Measured properties

Task: give the experimental result for Mo2C (α, orthorhombic, X-ray density).
Answer: density 9.06 g/cm³

Task: give the experimental result for Cs1.33Ga1.33Ti6.67O16 (ceramic, hollandite, X-ray density, nominal composition).
Answer: density 4.664 g/cm³